| formula | unit cell, experimental |
|---|---|
| SiC (α (hexagonal), 298 K) | a = 3.081 Å |
| Li3NbO4 (I23, powder, high-temperature form II, cubic) | a = 8.429 Å |
| Be(OH)2 (behoite, β) | a = 4.62 Å, b = 7.039 Å, c = 4.535 Å |
| Co2Cr0.6Fe0.4Al (Fm-3m, polycrystal, L2_1) | a = 5.736 Å |
| Ti4Fe2O (Fd-3m, Fe3W3C type (E9_3)) | a = 11.298 Å |
| LiNbO3 (powder, crushed crystal grown from congruent melt) | a = 5.159 Å, c = 13.891 Å |
| Li6CoO4 (P42/nmc) | a = 6.536 Å, c = 4.654 Å |
| Sc (hex) | a = 3.31 Å |
| KLiMg2Si4O10F2 (taeniolite, synthetic) | a = 5.27 Å, b = 9.13 Å, c = 10.12 Å |
| RhS2 (Pa-3, pyrite) | a = 5.574 Å |
| Ca10.25Y0.167(VO4)7 (R3c, powder, whitlockite type) | a = 10.805 Å, c = 37.934 Å |
| FeO2H (β) | a = 10.581 Å, c = 3.036 Å |
| KF (Fm-3m, powder, rock-salt) | a = 5.34 Å |
| CrFeAs4 (marcasite) | a = 5.37 Å, b = 6.13 Å, c = 2.93 Å |
| LiInCr4O8 (F-43m, cubic breathing pyrochlore spinel) | a = 8.421 Å |
| Cd5(PO4)3OH (apatite) | a = 9.335 Å, c = 6.664 Å |
| K2LiBO3 | a = 8.761 Å, b = 6.081 Å, c = 7.354 Å |
| NaF (Fm-3m, rock-salt) | a = 4.62 Å |
| NaTl (Fd-3m, NaTl type, measured at 300 K, corrected to 10 K for thermal expansion, 10 K) | a = 7.42 Å |
| W (α, bcc, 298 K) | a = 3.165 Å |
| Na6(SO4)2FCl (Fm-3m, sulphohalite) | a = 10.065 Å |
| TaO2F (Pm-3m, cubic ReO3 structure) | a = 3.9 Å |
| CoO (Fm-3m, B1) | a = 4.249 Å |
| WAl5 (hP12) | a = 4.902 Å, c = 8.857 Å |